Measured properties

Experiment gives Fe2(SO4)2O(H2O)7 (P-1, at 589 nm, amarantite, least principal value) a refractive index of 1.516. Experiment gives LiNbO3 (at 1150 nm, stoichiometric composition, along c, 298 K) a refractive index of 2.1506.